{"formula": "ThC2 (Richardson work function)", "source": "lab-measured", "work function [eV]": 3.5}